Values from experiment

Measurements on Pb4(SO4)(CO3)2(OH)2 (leadhillite) yield a density of 6.55 g/cm³.
Measurements on Ca3NbGa3Si2O14 (langasite type, 298 K) yield a density of 4.15 g/cm³.
Measurements on KH2AsO4 yield a density of 2.85 g/cm³.
By experiment, one obtains for CaCO3 (powder, calcite, sorbent powder, about 96% pure) a density of 2.71 g/cm³.
Measurements on Y1.5Pr1.5Si1.75Se7 (hexagonal, calculated from X-ray cell) yield a density of 5.4957 g/cm³.
By experiment, one obtains for FeSb2 (Pnnm, marcasite, from X-ray cell) a density of 8.27 g/cm³.
Measurements on K2Cd3Te4 (orthorhombic, X-ray density, 193 K) yield a density of 4.93 g/cm³.
By experiment, one obtains for Yb0.35Co4Sb12 (Im-3, skutterudite, theoretical full density) a density of 7.6 g/cm³.
Measurements on Na2B(OH)4Cl (teepleite) yield a density of 2.08 g/cm³.
By experiment, one obtains for Fe3Al (ordered body centered cubic) a density of 6.72 g/cm³.
Measurements on Be (whisker) yield a density of 1.8 g/cm³.
Measurements on Ta yield a density of 16.7 g/cm³.
Measurements on Ag0.970Pd0.030 (97Ag-3Pd by weight) yield a density of 10.53 g/cm³.
Measurements on PbF2 (Fm-3m, fluorite, X-ray density, 298 K) yield a density of 7.76 g/cm³.
Measurements on KAlSi3O8 (C2/m, orthoclase, specific gravity) yield a density of 2.6 g/cm³.
Measurements on SmIn3S6 (Pbam, orthorhombic, directly measured density) yield a density of 4.47 g/cm³.